Values from experiment

- Ca5(PO4)3OH (powder, apatite, synthetic, isotropic compact, extrapolated from high pressure to full density): shear modulus (measured) 46 GPa
- Al: shear modulus (measured) 26 GPa
- C (Fd-3m, film, diamond, polycrystalline optical-grade CVD film, average of six samples): shear modulus (measured) 514 GPa
- Sm0.91Y0.09S (Fm-3m, polycrystal, NaCl type): shear modulus (measured) 38 GPa
- ZrO2 (ceramic): shear modulus (measured) 75 GPa
- UO2 (ceramic, 298 K): shear modulus (measured) 87 GPa
- Fe2.22Mg0.60Ca0.09Mn0.09Al2Si3O12 (garnet, 298 K): shear modulus (measured) 94 GPa
- VC0.88: shear modulus (measured) 160 GPa
- BAs (cubic): shear modulus (measured) 128 GPa
- CsCdBr3 (P63/mmc, hexagonal, G66 component): shear modulus (measured) 7.7 GPa
- U (293 K): shear modulus (measured) 68 GPa
- LiF (Fm-3m, rock salt, adiabatic, Hill average from single-crystal constants, 297 K): shear modulus (measured) 48 GPa
- Pu: shear modulus (measured) 45 GPa
- Pb: shear modulus (measured) 8 GPa
- Ag (polycrystal): shear modulus (measured) 29 GPa
- Cu: shear modulus (measured) 48 GPa